When Sr (enthalpy of atomization at 25 °C, 298 K) is measured, the cohesive energy is 163 kJ/mol.